- CaO (600 K): density (lab-measured) 3300 kg/m³
- Be (α, 298.15 K): density (lab-measured) 1850 kg/m³
- Al (rounded engineering mean value, 293 K): density (lab-measured) 2700 kg/m³
- ThO2 (cubic): density (lab-measured) 10000 kg/m³
- P (Cmce, black, orthorhombic, 293 K): density (lab-measured) 2690 kg/m³
- Cu (whisker): density (lab-measured) 8910 kg/m³
- Ru (298 K): density (lab-measured) 12400 kg/m³
- H2O (ice, 227.65 K): density (lab-measured) 923 kg/m³
- Sc2O3 (298 K): density (lab-measured) 3860 kg/m³
- Eu2Ti2O7 (Fd-3m): density (lab-measured) 6510 kg/m³
- PbO2 (Pbcn, α): density (lab-measured) 9530 kg/m³
- Ta2O: density (lab-measured) 15500 kg/m³